{"formula": "La0.6Sr0.4Co0.4Ni0.6O3 (perovskite, tracer, oxygen-nonstoichiometric O3-x, for O, 1173 K)", "source": "experimental", "diffusion coefficient [cm²/s]": 6e-07}
{"formula": "Ag (polycrystal, for Ag, 1145 K)", "source": "experimental", "diffusion coefficient [cm²/s]": 1.66e-09}
{"formula": "WO3 (film, film density 5.84 g/cm3, below bulk density, for Li, 298 K)", "source": "experimental", "diffusion coefficient [cm²/s]": 3e-12}
{"formula": "LaMnO3 (for O, 1073 K)", "source": "experimental", "diffusion coefficient [cm²/s]": 8e-15}
{"formula": "Fe (Fm-3m, γ, carbon-free, for Fe, 1223 K)", "source": "experimental", "diffusion coefficient [cm²/s]": 5e-13}
{"formula": "Pb (chemical diffusion, 0-3 at.% In, for In, 525 K)", "source": "experimental", "diffusion coefficient [cm²/s]": 3.5e-11}
{"formula": "AgMg (50.03 at.% Mg, for Ag, 822.8 K)", "source": "experimental", "diffusion coefficient [cm²/s]": 5.81e-12}
{"formula": "Ag (for O, 1173 K)", "source": "experimental", "diffusion coefficient [cm²/s]": 2.9e-05}
{"formula": "Si (amorphous, approximate value, free diffusion without trapping, for H, 673 K)", "source": "experimental", "diffusion coefficient [cm²/s]": 7e-14}
{"formula": "CoCr2O4 (Fd-3m, spinel, in equilibrium with Cr2O3, for Co, 1473 K)", "source": "experimental", "diffusion coefficient [cm²/s]": 3.8e-12}
{"formula": "MgO (ceramic, lattice diffusion, doped 0.53 cation% Fe, pO2 ~1e5 Pa, for Mg, 1623 K)", "source": "experimental", "diffusion coefficient [cm²/s]": 2.3e-12}
{"formula": "UO2 (effective, from in-pile release analysis, for Xe, 1042 K)", "source": "experimental", "diffusion coefficient [cm²/s]": 4.7e-16}
{"formula": "Ge (for Be, 1073 K)", "source": "experimental", "diffusion coefficient [cm²/s]": 1.5e-12}
{"formula": "Al (for Cu, 770 K)", "source": "experimental", "diffusion coefficient [cm²/s]": 2.52e-10}
{"formula": "Ag0.9856Sn0.0144 (polycrystal, for Ag, 946 K)", "source": "experimental", "diffusion coefficient [cm²/s]": 3.73e-11}
{"formula": "Fe (α, for Fe, 1073 K)", "source": "experimental", "diffusion coefficient [cm²/s]": 3.1e-12}